Reported measurements

Ni3Sn (LT) | lab-measured | unit cell c = 4.249 Å
CsTmP2O7 | lab-measured | unit cell a = 7.869 Å, b = 10.805 Å, c = 8.717 Å
Tb0.95Y0.05Co3B2 (6.5 K) | lab-measured | unit cell a = 8.735 Å, b = 5.048 Å, c = 3.002 Å
Co0.2Mg1.8TiO4 (Fd-3m, spinel) | lab-measured | unit cell a = 8.448 Å